For CePtIn, the band gap is zero.

CsCdCeSe3 is characterized by a band gap of 2.4 eV.